Values from experiment

AgI was studied experimentally, and its unit cell equals a = 4.58 Å, c = 7.49 Å. CaAl2Si2O8 (monoclinic (pseudo-hexagonal)) was studied experimentally, and its unit cell equals a = 10.24 Å, b = 17.74 Å, c = 14.99 Å. As measured, NH4B5O8(H2O)4 is found to have a unit cell of a = 11.033 Å, b = 11.332 Å, c = 9.238 Å. MoC (P-6m2, γ, WC type, phase in sintered diamond-Mo composite) was studied experimentally, and its unit cell equals a = 2.9 Å, c = 2.82 Å.